{"formula": "InSb (film, 2.4e+15 carriers per cm³, n-type, 5 um MBE layer on GaAs(100), Hall, 77 K)", "source": "lab-measured", "electron mobility [m²/(V s)]": 5.1}
{"formula": "In0.53Ga0.47As (film, 8.5e+17 carriers per cm³, Si-doped n-type, at 0.02 T, epitaxial on InP, Hall, 300 K)", "source": "lab-measured", "electron mobility [m²/(V s)]": 0.53}
{"formula": "InAs0.04Sb0.96 (film, 2.3e+16 carriers per cm³, n-type, melt epitaxy, graphite boat, Hall, 300 K)", "source": "lab-measured", "electron mobility [m²/(V s)]": 6}
{"formula": "InSb (film, 2.4e+15 carriers per cm³, n-type MBE layer on GaAs, 5 um thick, Hall, 77 K)", "source": "lab-measured", "electron mobility [m²/(V s)]": 5.1}
{"formula": "Si (diamond cubic, intrinsic, 300 K)", "source": "lab-measured", "electron mobility [m²/(V s)]": 0.14}
{"formula": "InSb (polycrystal, 2.8e+16 carriers per cm³, n-type, undoped, grown from In-rich melt, 77 K)", "source": "lab-measured", "electron mobility [m²/(V s)]": 7.7}
{"formula": "C (Fd-3m, diamond, lightly doped)", "source": "lab-measured", "electron mobility [m²/(V s)]": 0.18}
{"formula": "Ge (pure, 300 K)", "source": "lab-measured", "electron mobility [m²/(V s)]": 0.39}
{"formula": "C (Fd-3m, diamond, highest reported value, Hall, 300 K)", "source": "lab-measured", "electron mobility [m²/(V s)]": 0.18}
{"formula": "GaAs (LEC undoped, semi-insulating, 300 K)", "source": "lab-measured", "electron mobility [m²/(V s)]": 0.41}
{"formula": "GaSb (pure, 300 K)", "source": "lab-measured", "electron mobility [m²/(V s)]": 0.5}
{"formula": "CdSe (300 K)", "source": "lab-measured", "electron mobility [m²/(V s)]": 0.07}
{"formula": "Hg0.8Cd0.2Te (2.4e+14 carriers per cm³, n-type, Hall, 4.2 K)", "source": "lab-measured", "electron mobility [m²/(V s)]": 95}
{"formula": "Si (high-purity n-type, before irradiation, Hall, 77 K)", "source": "lab-measured", "electron mobility [m²/(V s)]": 2.2}
{"formula": "HgTe (unintentionally doped)", "source": "lab-measured", "electron mobility [m²/(V s)]": 3.2}
{"formula": "Pb0.78Sn0.22Te (8e+14 carriers per cm³, n-type, 0.8 at.% In, Hall, 77 K)", "source": "lab-measured", "electron mobility [m²/(V s)]": 1}
{"formula": "GaAs (zinc blende, 298 K)", "source": "lab-measured", "electron mobility [m²/(V s)]": 0.85}
{"formula": "GaAs (lightly doped, 298 K)", "source": "lab-measured", "electron mobility [m²/(V s)]": 0.92}